Experimental results

Ge (for Zn, 873 to 1173 K) by measurement -> diffusion prefactor D0 0.65 cm²/s